Values from experiment

As measured, Sm2O3 (3d5/2, for Sm) is found to have a core-level binding energy of 1082 eV.